composition	thermal conductivity (measured) [W/(cm K)]
In	0.9
C (Fd-3m, diamond, type IIb, unirradiated, 450 K)	11.7